Experimental results

- NiSb2(OH)12(H2O)6 (bottinoite): unit cell (measured) a = 16.026 Å, c = 9.795 Å
- Ni53.1Mn26.6Ga20.3 (14M martensite): unit cell (measured) a = 4.26 Å, b = 5.43 Å, c = 29.54 Å